{"formula": "Mg2(OH)2CO3(H2O)3 (artinite, 298.15 K)", "source": "experimental", "formation enthalpy [kJ/mol]": -2920}
{"formula": "SnO2 (P42/mnm, cassiterite, 298.15 K)", "source": "experimental", "formation enthalpy [kJ/mol]": -581}
{"formula": "Lu(IO3)3 (298.15 K)", "source": "experimental", "formation enthalpy [kJ/mol]": -1340}
{"formula": "Fe2O3 (hematite, 298 K)", "source": "experimental", "formation enthalpy [kJ/mol]": -826}
{"formula": "KOH (298 K)", "source": "experimental", "formation enthalpy [kJ/mol]": -425}
{"formula": "CaZrO3 (perovskite, 298.15 K)", "source": "experimental", "formation enthalpy [kJ/mol]": -1770}
{"formula": "Fe(OH)2 (298.15 K)", "source": "experimental", "formation enthalpy [kJ/mol]": -574}
{"formula": "Sn (grey tin, relative to white tin, 298 K)", "source": "experimental", "formation enthalpy [kJ/mol]": -2.1}
{"formula": "BaH2 (orthorhombic, 298 K)", "source": "experimental", "formation enthalpy [kJ/mol]": -171}
{"formula": "CaO (298 K)", "source": "experimental", "formation enthalpy [kJ/mol]": -636}
{"formula": "Na4V2O7 (298 K)", "source": "experimental", "formation enthalpy [kJ/mol]": -2920}
{"formula": "(BiO)2SeO3 (determinations scatter widely, none recommended, 298.15 K)", "source": "experimental", "formation enthalpy [kJ/mol]": -902}